Values from experiment

Experiment gives NbCl5 (monoclinic) a melting point of 204 °C.
Experiment gives PbS a melting point of 1135 °C.
Experiment gives MoF5 a melting point of 45.67 °C.
Experiment gives CsSrF3 (incongruent) a melting point of 927 °C.
Experiment gives Pb8V2O13 a melting point of 794 °C.
Experiments find that (PNCl2)6 has a melting point of 90 °C.
Experiments find that Pb (freezing point, IPTS-68 scale) has a melting point of 327.5 °C.
Experiments find that WO2 (under N2) has a melting point of 1550 °C.
Experiment gives NaSn5Pb13BiTe20 (polycrystal, cubic) a melting point of 889 °C.
Experiments find that CuNdPbS3 (incongruent) has a melting point of 1002 °C.
Experiments find that BaMg2F5 (incongruent) has a melting point of 942 °C.
Experiment gives NH4Al(SO4)2(H2O)12 a melting point of 93 °C.
Experiments find that AuPb2 (incongruent) has a melting point of 254 °C.
Experiment gives LaBr3 a melting point of 763 °C.
Experiments find that PbSO4 (approximate) has a melting point of 1084 °C.
Experiment gives Pu3Si5 a melting point of 1646 °C.
Experiment gives NaPO3 a melting point of 627.6 °C.
Experiment gives BeB6 (tetragonal) a melting point of 2070 °C.
Experiment gives CuGaS2 (incongruent) a melting point of 1250 °C.
Experiments find that POFBr2 has a melting point of -117.2 °C.
Experiments find that HgCl2 (orthorhombic) has a melting point of 277 °C.
Experiments find that TiO2 (P42/mnm, rutile, approximate) has a melting point of 1850 °C.
Experiment gives Cu2CdGeTe4 (incongruent) a melting point of 532 °C.
Experiments find that LiNaCrO4 has a melting point of 412 °C.